Measured properties

formula, source, refractive index
"TiO1.99 (film, at 632.8 nm, ALD at 230 C, as deposited)", measured, 2.32
"ZnSO4(H2O)7 (at 656 nm, orthorhombic, least principal value)", measured, 1.4544
"CaMnSiO4 (Pnma, at 589 nm, glaucochroite, least principal value)", measured, 1.685
"NH4F (P63mc, at 589 nm, wurtzite (B4), along c)", measured, 1.316